Measurements on Al2NiO4 (Fd-3m, spinel, for Al-O) yield a bond length of 1.9 Å.
By experiment, one obtains for Tl2Ba2CuO6.080 (Tl-2201, tetragonal, non-superconducting sample, for Tl-O) a bond length of 1.985 Å.